Laboratory data

Experiments find that FeOOH (akaganeite (β), relative to iron metal; doublet with larger splitting, for Fe, 297 K) has an isomer shift of 0.37 mm/s.